Values from experiment

formula & method & vacancy formation energy [eV] \\
\hline
Fe (Im-3m, α) & experiment & 1.6 \\
Cu (fcc) & experiment & 1.3 \\
Ge (Fd-3m, diamond cubic, approximate, charged vacancies) & experiment & 2 \\
Ta & experiment & 2.8 \\
Ni (Fm-3m, fcc) & experiment & 1.8 \\
Si (Fd-3m, diamond) & experiment & 3.9 \\
Si (undoped float-zone, 298 to 1448 K) & experiment & 3.6 \\
Pt (from non-linear high-temperature specific heat) & experiment & 1.6 \\
Fe61Al39 (Pm-3m, B2, effective value) & experiment & 0.98 \\
Zn (hcp) & experiment & 0.53 \\
Au (monovacancy, trapping model analysis) & experiment & 0.98 \\
Cu (monovacancy, trapping model analysis) & experiment & 1.3 \\
Pb (average of experimental values) & experiment & 0.6 \\
Mo (Im-3m, bcc) & experiment & 3.2 \\
Cu (Fm-3m, fcc, for Cu) & experiment & 1.3 \\
Zr (Im-3m, β (bcc)) & experiment & 1.8 \\